Experimental results

compound	thermal conductivity (measured) [W/(m K)]
ZrC (ceramic, 2073 K)	41.4
CoSb3 (300 K)	8.7
Rh	149
Gd3Al5O12 (Ia-3d, garnet, 300 K)	9.8
Al2O3 (ceramic, α, Lucalox, translucent, small MgO addition)	37.7
KBr (sample pressed at 8000 atm, 273 K)	3.8
Al (solid at melting point, 931 K)	211
Ba7.65Ga14.42Si31.93 (Pm-3n, polycrystal, 1.4e+21 carriers per cm³, type-I clathrate, total, n-type, sintered, 298 K)	2.19
SiO2 (amorphous, silica glass, 400 K)	1.51
CsAl(SO4)2(H2O)12 (293 K)	0.677
Be (673 K)	130
Al2O3 (ceramic, about 99.6% pure alumina substrate)	33
AlN (ceramic, sintered with 8% YF3, yttrium aluminate second phase)	181
CaLa2S4	1.7
In2Te3 (α, sphalerite, lattice part, 300 K)	1.12
Yb0.06Y2.94Al5O12 (199 K)	13